formula	unit cell (measured)
BaSO4 (barite)	a = 7.19 Å, b = 8.91 Å, c = 5.47 Å
Ce (β, close-packed hexagonal)	c = 11.92 Å